Measured properties

| compound | reflectance [%], lab-measured |
|---|---|
| Mg0.605Al0.395 (film, at 491 nm, δ, vaporized on glass, 298 K) | 68 |
| Cu3As (at 500 nm, domeykite, approximate values) | 47.5 |
| MgAl2O4 (at 589 nm, spinel, natural mineral) | 6.8 |
| Cu (at 10000 nm, electrolytically polished or vacuum-deposited surface, 298 K) | 98.5 |